CaMn2O4 (marokite) | experimental | unit cell a = 9.71 Å, b = 10.03 Å, c = 3.162 Å
NiPt (tP4) | experimental | unit cell a = 3.823 Å, c = 3.589 Å
YbRh2Si2 | experimental | unit cell a = 4.007 Å, c = 9.858 Å
P2O5 (stable orthorhombic) | experimental | unit cell a = 16.3 Å, b = 8.12 Å, c = 5.25 Å
Be3N2 (Ia-3, α, Mn2O3 type) | experimental | unit cell a = 8.14 Å
TiC0.66 (fcc) | experimental | unit cell a = 4.318 Å
CsSH (CsCl type) | experimental | unit cell a = 4.29 Å
Pb2Bi2S5 (cosalite) | experimental | unit cell a = 19.101 Å
Cs2PtCl6 (Fm-3m, cubic I1_1) | experimental | unit cell a = 10.215 Å
Pt3In7 (Im-3m, D8f) | experimental | unit cell a = 9.42 Å
Na2CsC60 (fcc) | experimental | unit cell a = 14.134 Å
Li4SnS4(H2O)13 (cubic, 193 K) | experimental | unit cell a = 12.743 Å
Gd (P63/mmc, hcp, average of determinations, 298 K) | experimental | unit cell a = 3.633 Å, c = 5.779 Å
K1.24Lu3Nb6Cl15O6 (Pn-3, 293 K) | experimental | unit cell a = 13.877 Å
Cs3Pt(CN)4(H(SO4)2)0.46 (triclinic) | experimental | unit cell a = 5.783 Å, b = 9.571 Å, c = 14.499 Å
TmVO3 (orthorhombic) | experimental | unit cell a = 5.237 Å, b = 5.573 Å, c = 7.545 Å
Y2O3 (ceramic, cubic, approximate, second phase in La0.7Ca0.3MnO3 composite) | experimental | unit cell a = 10.6 Å
BaFe2O4 (stuffed tridymite, Pmcn) | experimental | unit cell a = 17.347 Å, b = 9.336 Å, c = 10.882 Å
ErFe6Sn6 (P6/mmm, YCo6Ge6 type) | experimental | unit cell a = 5.383 Å, c = 4.441 Å
BaC2 (I4/mmm, tetragonal CaC2 type, face-centred tetragonal cell, 298 K) | experimental | unit cell a = 6.22 Å, c = 7.06 Å
SiO2 (α-quartz) | experimental | unit cell a = 4.916 Å, c = 5.405 Å
ZrSe2 (hexagonal) | experimental | unit cell a = 3.798 Å, c = 6.192 Å
Pr5Ir4Sn10 (P4/mbm, Sc5Co4Si10 type) | experimental | unit cell a = 13.993 Å, c = 4.632 Å
SrSnO3 (perovskite, cubic or pseudocubic cell) | experimental | unit cell a = 4.04 Å
Mg2Al2SiO5(OH)4 (P63, amesite (2 layer)) | experimental | unit cell a = 5.31 Å, c = 14.04 Å
FeS2 (cP12) | experimental | unit cell a = 5.4 Å
BaB6 (cubic) | experimental | unit cell a = 4.262 Å
HPbBi(VO4)2(H2O)2 (I4122, pottsite) | experimental | unit cell a = 11.084 Å, c = 12.634 Å
Pb9Sb10S23ClO0.5 (pillaite) | experimental | unit cell a = 49.65 Å
NH4HgCl2(SCN) | experimental | unit cell c = 9.198 Å
Ho (cph) | experimental | unit cell a = 3.58 Å
Ag2S (argentite, cubic (II), 462 K) | experimental | unit cell a = 4.87 Å